Measured properties

Q: What Poisson's ratio has been measured for Sr (polycrystal, fcc)?
A: 0.28.

Q: What Poisson's ratio has been measured for Al (polycrystal, annealed, 73 K)?
A: 0.34.

Q: What Poisson's ratio has been measured for Al (polycrystal, 99.5% purity)?
A: 0.34.

Q: What Poisson's ratio has been measured for CoO (polycrystal, cubic, isotropic average from single-crystal data, 293 K)?
A: 0.332.

Task: give the experimental result for TiO2 (P42/mnm, rutile).
Answer: Poisson's ratio 0.27

Task: give the experimental result for B4C (ceramic, derived from measured sound speeds).
Answer: Poisson's ratio 0.164

Q: What Poisson's ratio has been measured for ZnO (P63mc, wurtzite, Hill average from single-crystal constants, 298 K)?
A: 0.353.

Q: What Poisson's ratio has been measured for Si3N4 (298 K)?
A: 0.3.

Q: What Poisson's ratio has been measured for Pd64Fe16P20 (amorphous, 298 K)?
A: 0.4.

Q: What Poisson's ratio has been measured for B4C (ceramic, hot pressed, 99.5% dense)?
A: 0.151.

Task: give the experimental result for Sn (polycrystal, Voigt-Reuss average from single-crystal constants, 300 K).
Answer: Poisson's ratio 0.368

Q: What Poisson's ratio has been measured for SiO2 (low cristobalite)?
A: -0.166.